Measured properties

compound & method & density [g/cm³] \\
\hline
H2O (P63/mmc, ice Ih, 253 K) & experiment & 0.9197 \\
BaTiO3 (powder, X-ray density, calcined at 900 C) & experiment & 5.9873 \\
Au (film, evaporated, annealed at 400 C) & experiment & 19.2 \\
Mg(OH)2 (brucite) & experiment & 2.4 \\
Ba(Dy0.5Pa0.5)O3 (perovskite-type) & experiment & 7.6 \\
Cs2ZnGe3Te8 (orthorhombic, calculated from X-ray cell) & experiment & 5.192 \\
Mg1.84Fe0.16SiO4 (Pnma, olivine, 298 K) & experiment & 3.299 \\
Au (Fm-3m, fcc, from unit cell) & experiment & 19.285 \\
Al7Cu2Fe (P4/mnc, tetragonal, β(FeCu)) & experiment & 4.3 \\
SiO2 (P41212, cristobalite, X-ray density, phase in fly ash sintered at 1200 C) & experiment & 2.26 \\
CaMg(CO3)2 (dolomite, 298 K) & experiment & 2.857 \\
Na4Zn2Si7O18(H2O)5 (Fdd2, gaultite, measured specific gravity) & experiment & 2.52 \\